Measurements on Fe (minor C, Si, Mn, 0.27% Ni impurities, 298 K) yield a shear modulus of 80 GPa.

By experiment, one obtains for Fe (cubic, 298 K) a shear modulus of 80 GPa.

Measurements on Ag (single crystal) yield a shear modulus of 28 GPa.

Measurements on UO2 yield a shear modulus of 85 GPa.

Measurements on Mg2SiO4 (polycrystal, forsterite, nonporous synthetic aggregate, 298 K) yield a shear modulus of 78 GPa.

By experiment, one obtains for Ag (Fm-3m, fcc) a shear modulus of 30 GPa.

Measurements on PbTe (Fm-3m, altaite) yield a shear modulus of 19 GPa.

Measurements on C60 (3D-polymerized fullerite, superhard, quenched after synthesis at 12.5 GPa and 1000 K) yield a shear modulus of 280 GPa.

By experiment, one obtains for KCl (isotropic average from single-crystal constants, 300 K) a shear modulus of 9.5 GPa.

By experiment, one obtains for Sb (rhombohedral) a shear modulus of 19 GPa.

Measurements on NaCl (polycrystal, cubic, 293 K) yield a shear modulus of 15 GPa.

By experiment, one obtains for SiO2 (P42/mnm, stishovite) a shear modulus of 217 GPa.